composition & method & diffusion prefactor D0 [cm²/s] \\
\hline
NiS (for S, along c, 1073 to 1153 K) & experiment & 250 \\
Si (intrinsic, neutral-vacancy term, for As) & experiment & 0.066 \\
Cu (for Cu, 1123 to 1333 K) & experiment & 0.62 \\
Pb (for Cd) & experiment & 0.41 \\
Se (for Se, in the basal plane, 415 to 488 K) & experiment & 100 \\
Al0.98Mg0.02 (interdiffusion, for Mg, 690 to 818 K) & experiment & 0.61 \\
Cu0.533Zn0.467 (polycrystal, β, ordered, local fit to curved Arrhenius plot near 300 C, for Zn, 573 K) & experiment & 1 \\
Ni (Fm-3m, fcc, self-diffusion, for Ni) & experiment & 1.9 \\
Ag (for Cr, 976 to 1231 K) & experiment & 1.1 \\
CdTe (n- and p-type, above 490 C, near minimum total pressure, for O) & experiment & 6e-10 \\
Co (chemical diffusion, 0-10 at% Mo, for Mo, 1273 to 1573 K) & experiment & 0.23 \\
Mg (for In, along c, 747 to 906 K) & experiment & 1.8 \\
LiC6 (stage-1 graphite intercalation compound, ordered phase, for Li) & experiment & 51 \\
Ni0.514Co0.486 (for Co, 1172 to 1465 K) & experiment & 0.12 \\
Ge (for As, 773 to 973 K) & experiment & 6.3 \\
Fe (Im-3m, bcc, for Fe, 1067 to 1169 K) & experiment & 121 \\
Fe0.96Sb0.04 (chemical diffusion, for Sb, 973 to 1223 K) & experiment & 0.0043 \\
FeO1.087 (for Fe, 963 to 1283 K) & experiment & 0.014 \\
Zr (polycrystal, for Zr, 1173 to 1473 K) & experiment & 3.1e-05 \\
U (Im-3m, γ (bcc), high-temperature linear part of Arrhenius plot, for Co) & experiment & 0.00035 \\
KMg3AlSi3O10(OH)2 (phlogopite, for Ar) & experiment & 0.75 \\
Fe (Im-3m, α (bcc), for Fe) & experiment & 2.8 \\
Mg (polycrystal, for Fe, 673 to 873 K) & experiment & 4e-06 \\
Si (near-surface region, high Au concentration, dissociative diffusion, for Au, 1223 to 1373 K) & experiment & 0.00035 \\
Ni (below Curie point, for D, 523 to 623 K) & experiment & 0.0042 \\
Si (interstitial diffuser, for O, 1573 K) & experiment & 0.21 \\
Fe (γ, for N, 1373 K) & experiment & 0.11 \\
Th0.94U0.06O2 (99.5% dense, high irradiation dose, trapping affected, for Cs, 1473 to 1773 K) & experiment & 4460 \\
Si (amorphous, film, a-Si:H, 4.4 at.% H, p-type, 1e-2 B2H6/SiH4 in gas, grown in He-diluted silane, for H) & experiment & 0.006 \\
Fe (austenite (γ, fcc), for Ti) & experiment & 0.15 \\
Fe (Fm-3m, γ, fully dense, for P, 1223 to 1473 K) & experiment & 0.01 \\
KBr (for Pb, 550 to 670 K) & experiment & 0.0015 \\